Task: give the experimental result for Sc0.5Ti0.5B2 (calorimetric).
Answer: Debye temperature 1060 K

Task: give the experimental result for Mg.
Answer: Debye temperature 326 K

Task: give the experimental result for Ca (low temperature, calorimetric).
Answer: Debye temperature 220 K

Task: give the experimental result for Gd3Sc2Ga3O12 (garnet).
Answer: Debye temperature 503 K

Q: What Debye temperature has been measured for Bi2S2.91Cl0.09 (polycrystal, orthorhombic, from sound velocities, >90% dense, elastic, 298 K)?
A: 193 K.

Q: What Debye temperature has been measured for Os (elastic)?
A: 431 K.

Task: give the experimental result for KI (Fm-3m, NaCl structure, from room-temperature elastic constants, elastic, 298 K).
Answer: Debye temperature 131 K

Task: give the experimental result for Nb (Im-3m, bcc, calorimetric).
Answer: Debye temperature 277 K

Task: give the experimental result for MgO (polycrystal, periclase, elastic, 298 K).
Answer: Debye temperature 934 K

Q: What Debye temperature has been measured for CO2 (solid, from low-temperature heat capacity, calorimetric)?
A: 140 K.

Task: give the experimental result for Hg (solid, from heat capacity at T near half the Debye temperature, calorimetric).
Answer: Debye temperature 100 K

Task: give the experimental result for Ag (film, acoustic phonon characteristic temperature, Bloch-Grüneisen type fit with exponent n = 3, resistivity).
Answer: Debye temperature 210 K

Task: give the experimental result for Zr75Rh25 (amorphous, calorimetric).
Answer: Debye temperature 190 K

Task: give the experimental result for NaCl (calorimetric, 20 K).
Answer: Debye temperature 300 K

Task: give the experimental result for Fe0.957Co0.043 (minor C, Si, Mn, 0.27% Ni impurities, elastic, 298 K).
Answer: Debye temperature 480 K

Task: give the experimental result for Al (from T^3 law near 0 K, calorimetric).
Answer: Debye temperature 426 K